Laboratory data

Eu3Fe5O12 (Ia-3d, garnet, 293 K) | measured | saturation magnetisation 0.116 T
Y2Fe17 (spontaneous magnetic polarisation Js, 298 K) | measured | saturation magnetisation 0.6 T
Fe (saturation induction Bs) | measured | saturation magnetisation 2.17 T
FeNi (P4/mmm, film, L10, order parameter S about 0.5, buffer layer magnetisation subtracted) | measured | saturation magnetisation 1.414 T